compound	Young's modulus (measured) [GPa]
MgO (298 K)	300
C (monolayer, graphene, approximate value, in the basal plane)	1000
Mo2C ((10-12) face, cph (L'_3), indentations perpendicular to a1 axis, accurate to about 10%)	302.04
Cu (bulk reference value, conventional grain size)	130
Si3N4 (α, whisker)	385
Ni76P24 (amorphous)	93.2
SiC (ceramic, engineering ceramic)	420
Al2O3 (ceramic, 99.5% purity, under 1% porosity)	360
Cr3Si	350
BaTiO3 (polycrystal, tetragonal, 293 K)	178
SiC (ceramic, sintered, density 3.166 g/cm3)	440
GaAs (along [110], 298 K)	122
SiC (ceramic, commercial seal-face grade, density 3.1 g/cm3)	410
Ag (annealed, >99.9% purity, 296 K)	76
Cu (commercial copper, typical value)	117
MgF2 (polycrystal)	114